As measured, Pr2Co14Cr3 (293 K) is found to have a saturation moment per atom of 0.589 μB.
SrFe12O19 (hexaferrite) was studied experimentally, and its saturation moment per atom equals 0.631 μB.
GdTiO3 (at high field) was studied experimentally, and its saturation moment per atom equals 1.16 μB.
As measured, Mg1.0933Fe1.86V0.0467O4 (Fd-3m, ceramic, spinel, slowly cooled at 10 C/h, 0 K) is found to have a saturation moment per atom of 0.19 μB.
As measured, CoS2 (Pa-3, bulk, printed per Co atom) is found to have a saturation moment per atom of 0.28 μB.
As measured, La0.6Eu0.1Ba0.3MnO3 (R-3c, polycrystal, rhombohedral) is found to have a saturation moment per atom of 0.768 μB.
Y2Co17 (hexagonal) was studied experimentally, and its saturation moment per atom equals 1.41 μB.
As measured, Dy6Mn23 (in applied field of 21 kOe, 4.2 K) is found to have a saturation moment per atom of 1.71 μB.